| composition | Vickers hardness [GPa], lab-measured |
|---|---|
| TiC (ceramic) | 30 |
| TiC (Fm-3m, (001) face, rocksalt, along [110], 298 K) | 34.3 |
| Si3N4 (ceramic, 1273 K) | 12 |
| Al2O3 (ceramic, >99% dense, spark plasma sintered) | 16.3 |